{"formula": "Si (for Co, 973 to 1573 K)", "source": "experimental", "activation energy of diffusion [eV]": 0.69}